Values from experiment

formula, source, isomer shift [mm/s]
"Fe2F5(H2O)7 (Fe3+ first of two fitted sites, relative to metallic iron at RT, for Fe, 298 K)", experimental, 0.46
"Fe0.8Si2 (α, relative to alpha-Fe at room temperature; component in mechanically alloyed powder, for Fe, 300 K)", experimental, 0.23
"FeSiO3 (pyroxene, against Fe metal; octahedral Fe2+, smaller-splitting site, for Fe, 298 K)", experimental, 1.1
"AuBr3 (relative to 197Pt/Pt source, for Au, 4.2 K)", experimental, 0.18
"Fe5C2 (χ, against α-Fe; site with largest field, for Fe, 298 K)", experimental, 0.35
"EuBr2 (151Eu, Eu2+, against Eu2O3, for Eu, 298 K)", experimental, -14
"Co2.9Fe0.1S4 (against metallic Fe; tetrahedral Fe3+, for Fe, 298 K)", experimental, 0.23
"Sb2O4 (powder, α, relative to SnO2 source; Sb(III) site, for Sb, 78 K)", experimental, -14
"CaLaBaCu2.97Fe0.03O7 (P4/mmm, relative to metallic Fe at RT; doublet F/C, Fe at Cu(2) site, for Fe, 298 K)", experimental, 0.18
"Fe2Mg0.1Al0.1Si4O10(OH)2 (pyrophyllite, against Fe metal; octahedral Fe3+, 85% of area, for Fe, 298 K)", experimental, 0.36
"Na1.8Ca0.1Fe4.6Mg0.3Si8O22(OH)2 (amphibole, relative to Fe; octahedral Fe3+, for Fe, 298 K)", experimental, 0.4
"FeCr (sigma, relative to alpha-Fe, one of four inequivalent Fe sites, for Fe, 298 K)", experimental, -0.12
"Ag5Fe3F14 (relative to α-Fe at 300 K, for Fe, 80 K)", experimental, 0.55
"FeCl2(H2O)2 (relative to Fe metal, for Fe, 298 K)", experimental, 1
"TeO2 (relative to I-125 in Cu source, for Te)", experimental, 0.7
"Fe0.958C0.042 (martensite, vs alpha-Fe; Fe next-nearest neighbour to octahedral C, for Fe, 298 K)", experimental, 0.02
"WO3 (against W metal at 10 K, 100.1 keV transition, for W, 10 K)", experimental, -0.031
"SbSI (relative to BaSnO3, for Sb, 77 K)", experimental, -15
"FeOOH (γ, against sodium nitroprusside, for Fe, 298 K)", experimental, 0.64
"YBa2Cu3O7 (relative to Fe; dilute Fe dopant, site B (Cu2 plane), oxygen content 7-δ, for Fe)", experimental, 0.2
"MgSnCl6(H2O)6 (relative to SnO2, for Sn)", experimental, 0.49
"Ca2Fe1.7Mn0.3Si5O14(OH) (babingtonite, relative to Fe; octahedral Fe2+, for Fe, 298 K)", experimental, 1.2
"Fe2(PO4)O (α, Fe(II) site, relative to α-iron, for Fe, 100 K)", experimental, 1.2
"Yb (170Yb 84 keV line, absorber relative to source of Yb in Tm metal, for Yb)", experimental, -0.12
"FeIn2S4 (inverse spinel, relative to iron metal, for Fe, 298 K)", experimental, 0.8
"Y2Fe14B (16k2 site, vs alpha-Fe, for Fe, 298 K)", experimental, -0.13
"Mg0.36Fe0.34Ca0.30SiO3 (augite, against metallic iron, Fe2+ at M1 site, natural sample, for Fe, 77 K)", experimental, 1.3
"CuFe0.5Ge0.5S2 (I-42m, briartite, against sodium nitroprusside, for Fe)", experimental, 0.85
"CsI (129I, relative to ZnTe source, for I, 80 K)", experimental, -0.37
"YbCl3(H2O)6 (174Yb 76.46 keV, against 174Lu in Lu metal source at 4.2 K, for Yb, 4.2 K)", experimental, -0.01
"SnO (orthorhombic, relative to α-Sn, for Sn)", experimental, 0.6
"Fe9(PO4)O8 (Fe(4) octahedral Fe(II), second doublet, relative to α-iron, fit model II, for Fe, 292 K)", experimental, 1.1